Experimental results

- KAl(SO4)2 (trigonal): standard entropy (measured) 205 J/(mol K)
- Zn (hexagonal): standard entropy (measured) 42 J/(mol K)